composition & method & Curie-Weiss temperature [K] \\
\hline
ErAl1.84Ni0.16 & experiment & 15 \\
Co3O4 (Fd-3m, spinel) & experiment & -53 \\
CoO (fcc) & experiment & -330 \\
FeF2 (body-centred tetragonal magnetic ion lattice) & experiment & -117 \\
FeCr2S4 (spinel) & experiment & -290 \\
TmBa2Cu3O7 (ceramic, normal state, 315 mT, oxygen content given only as O(9-y)) & experiment & -12 \\
(Ti0.995V0.005)2O3 & experiment & -1.2 \\
Fe3C (Pnma, cementite, D0_11) & experiment & 506 \\
Mg0.2Mn0.8WO4 & experiment & -58 \\
YbMnO3 (hexagonal, sample from nitric acid solution, Honda-Owen corrected) & experiment & -200 \\
GdAg (amorphous) & experiment & 130 \\
YbCuAl & experiment & -34 \\
ErNiSi (Pnma, TiNiSi type) & experiment & 5 \\
TiF3 (fit over 150-295 K) & experiment & -75 \\
UB4 (P4/mbm, UB4 type, Curie-Weiss fit above 450 K) & experiment & -680 \\
USnPd (P63/mmc, CaIn2 type) & experiment & -10 \\
Nd (P63/mmc, dhcp (ABAC), from slope below 145 K, along a) & experiment & 5 \\
CuSO4 (Pnma) & experiment & -88 \\
Bi0.5Sr0.25Pb0.25Fe0.5Mn0.25Ti0.25O3 (double perovskite) & experiment & 200 \\
Na3Co2SbO6 (approximate, high-temperature Curie-Weiss fit) & experiment & -10 \\
Co2TiO4 (spinel) & experiment & -80 \\
Fe0.9770Sn0.0230 (bcc) & experiment & 1083.7 \\
FeCO3 (R-3c) & experiment & -14 \\
GdCl3 & experiment & 2.6 \\
ReCl6 (98 to 300 K) & experiment & -28 \\
EuS0.9895Cl0.0105 (Fm-3m, rock-salt) & experiment & 51 \\
Pr2(SO4)3(H2O)8 (polycrystal, Curie-Weiss fit above about 150 K) & experiment & -32 \\
EuOs4Sb12 (filled skutterudite) & experiment & 8 \\
Dy (P63/mmc, hcp, in the basal plane) & experiment & 169 \\
Tb (P63/mmc, hcp, in the basal plane) & experiment & 239 \\
Ba2NaOsO6 (Fm-3m, double perovskite) & experiment & -10 \\
CrCl3 (fit to data between 136 and 288 K) & experiment & 32.5 \\